Measured properties

SrTe (Fm-3m, NaCl type (B1), for Sr-Te) | experimental | bond length 3.3 Å
Mg(HSeO4)2 (mean, Se-OH bond, O is hydrogen donor, for Se-O) | experimental | bond length 1.7 Å
MoS2 (bulk, for Mo-S) | experimental | bond length 2.4 Å
NbPSe (Immm, powder, for Nb-Se) | experimental | bond length 2.7 Å
PdBr2 (for Pd-Br) | experimental | bond length 2.5 Å
K2Pb2Ge2O7 (P-3, bridging Ge-O(Ge) bond, for Ge-O) | experimental | bond length 1.7 Å
PdPS (PdPS type, for Pd-S) | experimental | bond length 2.4 Å
Cs(HSO4)(H2SO4) (mean, unprotonated O, H2SO4 tetrahedra, for S-O) | experimental | bond length 1.4 Å
BiBr3 (α, three nearest neighbours, for Bi-Br) | experimental | bond length 2.7 Å
SrTiO3 (for Ti-O) | experimental | bond length 2 Å
Th(NO3)4(H2O)5 (Fdd2, orthorhombic, shortest N-O, N(1)-O(13) in nitrate group, for N-O) | experimental | bond length 1.2 Å
Ag (Fm-3m, fcc, for Ag-Ag, 298 K) | experimental | bond length 2.9 Å